Measured properties

Measurements on YH3 (hexagonal close-packed, 298.15 K) yield a heat capacity of 10.363 cal/(mol K).

By experiment, one obtains for NaF (298 K) a heat capacity of 11 cal/(mol K).

Measurements on Pt (constant pressure, 293 K) yield a heat capacity of 6.1 cal/(mol K).

Measurements on NaAlSi3O8 (albite, 298 K) yield a heat capacity of 48.96 cal/(mol K).

By experiment, one obtains for Ca2B2O5 a heat capacity of 35.16 cal/(mol K).

Measurements on MgSiO3 (clinoenstatite, 298 K) yield a heat capacity of 19.56 cal/(mol K).

By experiment, one obtains for Sn (α (grey tin)) a heat capacity of 6.16 cal/(mol K).

Measurements on Cr2O3 (298 K) yield a heat capacity of 28.4 cal/(mol K).

Measurements on Hf (298 K) yield a heat capacity of 6.24 cal/(mol K).

By experiment, one obtains for K (constant pressure, 293 K) a heat capacity of 7.1 cal/(mol K).

By experiment, one obtains for MgSiO3 (298 K) a heat capacity of 19.56 cal/(mol K).

By experiment, one obtains for Ca3SiO5 (298 K) a heat capacity of 41.002 cal/(mol K).